Values from experiment

By experiment, one obtains for CdSe (clamped, high frequency, in the basal plane) a static permittivity of 9.33.
By experiment, one obtains for PbMg0.2233Nb0.4467Ti0.33O3 (film, clamped eps33, sputtered single-crystal film on SrTiO3/Si) a static permittivity of 1600.
Measurements on SiC (P63mc, 6H, 100 kHz to 1 MHz, in the basal plane, 298 K) yield a static permittivity of 9.66.
By experiment, one obtains for Zn1.55Ti0.1375Zr0.4125Fe0.9O4 (β) a static permittivity of 38.
By experiment, one obtains for CdSe (along c) a static permittivity of 10.2.
Measurements on Pb0.2Ca0.8Fe0.5Nb0.5O3 (ceramic, at microwave frequency) yield a static permittivity of 53.
Measurements on GaP (low temperature, from fit to distant pair lines) yield a static permittivity of 11.02.
Measurements on Ba(Mg0.3183Ta0.67)O3 (ceramic, at microwave frequency, Mg-deficient nominal composition) yield a static permittivity of 25.1.
Measurements on PbZr0.55Ti0.45O3 (film, approximate maximum, sputtered 600-900 nm film on Pt/sapphire) yield a static permittivity of 900.
Measurements on S (orthorhombic, at high radio frequency, along b) yield a static permittivity of 3.82.
Measurements on BeO (ceramic, at 1 MHz, 99.5% BeO ceramic, 773 K) yield a static permittivity of 6.9.
Measurements on Ta2O5 (polycrystal) yield a static permittivity of 50.
By experiment, one obtains for BaTiO3 (ceramic, tetragonal perovskite, unpoled, 298 K) a static permittivity of 1400.
Measurements on CdS (298 K) yield a static permittivity of 8.42.
Measurements on NiO (film, thermally grown oxide film) yield a static permittivity of 14.
By experiment, one obtains for LiIO3 (point group 6, constant strain, along a) a static permittivity of 8.